Reported measurements

When KCl (500 K) is measured, the linear thermal expansion coefficient is 43 10⁻⁶/K.

When Al2O3 (ceramic, 99.6% pure, 3.88 g/cm3, 298 to 1273 K) is measured, the linear thermal expansion coefficient is 8.3 10⁻⁶/K.